Experimental results

In the laboratory, Zr (polycrystal, chemical diffusion, 0-5 at.% Sn, for Sn, 1605 to 1970 K) shows a diffusion prefactor D0 of 0.07 cm²/s.
In the laboratory, Si (for Ti) shows a diffusion prefactor D0 of 0.015 cm²/s.
In the laboratory, Ag (for Hg) shows a diffusion prefactor D0 of 0.08 cm²/s.
In the laboratory, HgSe (for Hg) shows a diffusion prefactor D0 of 5.6e-09 cm²/s.
According to lab measurements, Na (for Ag, 298 to 351 K) has a diffusion prefactor D0 of 0.02 cm²/s.
According to lab measurements, Au (for Au, 1023 to 1298 K) has a diffusion prefactor D0 of 0.26 cm²/s.
According to lab measurements, KBr (low-temperature range, from 673 K, for Br) has a diffusion prefactor D0 of 0.003 cm²/s.
In the laboratory, Fe78B13Si9 (amorphous, cathodic charging at 100 A/m2, for H) shows a diffusion prefactor D0 of 8.9e-05 cm²/s.
In the laboratory, Si (for Ti, 1223 to 1473 K) shows a diffusion prefactor D0 of 0.015 cm²/s.
According to lab measurements, Co0.726Ni0.274 (polycrystal, contains 0.1-0.2 Mg, for Co) has a diffusion prefactor D0 of 0.7 cm²/s.
In the laboratory, Cu (15-21 at.% Al, for Al, 770 to 1120 K) shows a diffusion prefactor D0 of 0.071 cm²/s.
According to lab measurements, Ti (Im-3m, β, dilute, for Mn, 1198 to 1483 K) has a diffusion prefactor D0 of 0.0061 cm²/s.